Measured properties

ZrN (typical recommended value, 298 K) | experimental | thermal conductivity 20 W/(m K)